Bi2MoO6 is a semiconductor. Its band gap is around 2.7 eV.

Cs2Mo12Se14 is a metallic conductor, and has no band gap.

Molybdenum borosilicide (Mo5SiB2) has no band gap: it is a metal.

TbMo6Se8 has no band gap: it is a metal.